Experimental results

By experiment, one obtains for CaCO3 (R-3c, calcite, along c, 273 to 373 K) a linear thermal expansion coefficient of 26 10⁻⁶/K.